Laboratory data

Researchers measured Cs0.5K0.5 (solid solution, melting-point minimum) and found that its melting point is -37.5 °C.
Researchers measured PuF6 and found that its melting point is 50.75 °C.
Researchers measured ThO2 (Fm-3m, thorianite, fluorite type) and found that its melting point is 3390 °C.
When Au(SO3F)3 is measured, the melting point is 94 °C.
Researchers measured K2Si2O5 and found that its melting point is 1041 °C.
When PbSnSeS2 (incongruent) is measured, the melting point is 740 °C.
Researchers measured GaCl3 and found that its melting point is 75.5 °C.
When GeSb2Te4 (incongruent) is measured, the melting point is 615 °C.